{"formula": "Ba(OH)2", "source": "lab-measured", "melting point [°C]": 408}
{"formula": "Na3Fe(SO4)3", "source": "lab-measured", "melting point [°C]": 624}
{"formula": "InPbCl3 (β)", "source": "lab-measured", "melting point [°C]": 358}
{"formula": "Sn (white, tetragonal)", "source": "lab-measured", "melting point [°C]": 231.93}
{"formula": "PoCl4 (in chlorine)", "source": "lab-measured", "melting point [°C]": 300}
{"formula": "Ti2O3", "source": "lab-measured", "melting point [°C]": 1842}
{"formula": "Be4B", "source": "lab-measured", "melting point [°C]": 1160}
{"formula": "NiCl2 (under own vapour pressure above 1 atm)", "source": "lab-measured", "melting point [°C]": 1001}
{"formula": "GeS2", "source": "lab-measured", "melting point [°C]": 825}
{"formula": "SnTe (cubic, congruent)", "source": "lab-measured", "melting point [°C]": 806}
{"formula": "LiBr", "source": "lab-measured", "melting point [°C]": 544}
{"formula": "NaAlSi2O6 (jadeite)", "source": "lab-measured", "melting point [°C]": 1000}
{"formula": "NaMnO4(H2O) (congruent melting of hydrate)", "source": "lab-measured", "melting point [°C]": 68.7}
{"formula": "FeS", "source": "lab-measured", "melting point [°C]": 1174}
{"formula": "Al2O3 (ceramic)", "source": "lab-measured", "melting point [°C]": 2050}
{"formula": "Cu2GeTe3", "source": "lab-measured", "melting point [°C]": 492}